Experimental results

According to lab measurements, TmNiSi (Pnma, TiNiSi type, for Tm) has an effective paramagnetic moment of 7.6 μB.

In the laboratory, PrAu2In (Fm-3m, L2_1 (Heusler), for Pr) shows an effective paramagnetic moment of 3.5 μB.

According to lab measurements, CePt2In7 (I4/mmm, Curie-Weiss fit above 150 K, for Ce) has an effective paramagnetic moment of 2.9 μB.

According to lab measurements, DyCu4Ag (F-43m, polycrystal, AuBe5 type, for Dy) has an effective paramagnetic moment of 9.7 μB.

In the laboratory, Ti2FeRu3Rh2B2 (P4/mbm, fit above 300 K, for Fe) shows an effective paramagnetic moment of 5 μB.

According to lab measurements, Nd0.45Sr0.55MnO3 (Pnma, low-temperature Curie-Weiss fit, Mn contribution subtracted, for Nd) has an effective paramagnetic moment of 2.8 μB.

According to lab measurements, Gd (P63/mmc, α, hcp, Curie-Weiss above 350 K, for Gd) has an effective paramagnetic moment of 8 μB.

According to lab measurements, Ce0.4Pr0.6Al2 (average over both rare earths) has an effective paramagnetic moment of 3.2 μB.